Measured properties

## AlF3 (α, 298 K)
Experimental results
heat capacity: 17.951 cal/(mol K)

## BeSO4 (constant value given for the range, 273 to 373 K)
Experimental results
heat capacity: 20.8 cal/(mol K)

## K (298 K)
Experimental results
heat capacity: 7.2 cal/(mol K)

## Ag2S (α, 273 to 448 K)
Experimental results
heat capacity: 18.8 cal/(mol K)